Reported measurements

Q: What superconducting temperature has been measured for Nb3Sn (A15)?
A: 18 K.

Q: What superconducting temperature has been measured for Sr2RuO4 (high-purity floating-zone crystal)?
A: 1.5 K.

Q: What superconducting temperature has been measured for ZrV2 (Fd-3m, C15 Laves)?
A: 8.5 K.

Task: give the experimental result for Sr2YRu0.9Cu0.1O6 (ceramic, double perovskite, zero resistance).
Answer: superconducting temperature 25 K

Q: What superconducting temperature has been measured for K3C60 (face-centered cubic)?
A: 20 K.

Q: What superconducting temperature has been measured for Tl2Ba2Ca2Cu3O10 (ceramic, 2223, tetragonal, diamagnetic onset; annealed 80 h at 750 C in sealed evacuated quartz; nominal Tl1.7Ba2Ca2.3Cu3Oz)?
A: 127 K.

Q: What superconducting temperature has been measured for Zr (hexagonal)?
A: 0.65 K.

Q: What superconducting temperature has been measured for AsNb3 (tP32)?
A: 0.3 K.

Task: give the experimental result for PdBiSe.
Answer: superconducting temperature 1 K

Q: What superconducting temperature has been measured for Y2Ba4Cu8O16?
A: 81 K.

Q: What superconducting temperature has been measured for SnTa3?
A: 8.3 K.

Task: give the experimental result for Sc2Fe3Si5 (P4/mnc, polycrystal, Sc2Fe3Si5 type).
Answer: superconducting temperature 4.3 K

Task: give the experimental result for Nb3Al (Pm-3n, β-W type).
Answer: superconducting temperature 18 K

Q: What superconducting temperature has been measured for Al (ambient-pressure starting value of high-pressure run)?
A: 1.2 K.

Q: What superconducting temperature has been measured for YBa2Cu3O7 (maximum Tc, oxygen content 7-x)?
A: 93 K.

Q: What superconducting temperature has been measured for Ba0.6K0.4BiO3 (perovskite, from magnetic susceptibility)?
A: 28 K.

Q: What superconducting temperature has been measured for Cs6Mo24Se26 (R-3)?
A: 3 K.

Q: What superconducting temperature has been measured for (La0.925Sr0.075)2Cu0.95Sn0.05O4?
A: 30 K.

Task: give the experimental result for PuCoIn5.
Answer: superconducting temperature 2.5 K

Q: What superconducting temperature has been measured for Re2Zr (C14)?
A: 5.9 K.

Task: give the experimental result for LaO0.9F0.1FeAs (approximate, maximum versus F doping).
Answer: superconducting temperature 26 K

Task: give the experimental result for HgBa2Ca5Cu6O14 (polycrystal, Hg-1256, Hg-deficient, sample not single-phase).
Answer: superconducting temperature 105 K

Task: give the experimental result for Cr0.9Ir0.1 (Pm-3n, A15).
Answer: superconducting temperature 0.78 K

Task: give the experimental result for Ho3Ba5Cu8O18 (Pmm2, maximum Tc).
Answer: superconducting temperature 84 K